[measured] Bi2Se3 (R-3m, Bi2Te3 type): unit cell = a = 4.15 Å, c = 28.65 Å
[measured] Ni50Mn25Ga21.2Cu3.8 (polycrystal, 7M martensite, ingot, nominal composition, 298 K): unit cell = a = 4.28 Å, b = 5.49 Å, c = 42.23 Å
[measured] Ti3Pd5 (P4/mmm, tetragonal tP8): unit cell = a = 3.263 Å, c = 11.436 Å
[measured] Ni3Ge (Pm-3m, L1_2): unit cell = a = 3.56 Å
[measured] NdBaSrCu3O6.9 (tetragonal, oxygen content approximate): unit cell = a = 3.87 Å
[measured] CuGaSe2 (I-42d, chalcopyrite): unit cell = a = 5.6 Å
[measured] Ti4Ni4Si7 (I4/mmm, powder, Zr4Co4Ge7 type): unit cell = a = 12.523 Å, c = 4.934 Å
[measured] HoTe3 (NdTe3 type): unit cell = a = 4.29 Å, b = 25.4 Å, c = 4.29 Å